Laboratory data

Q: What density has been measured for Cr2O3?
A: 5.2 g/cm³.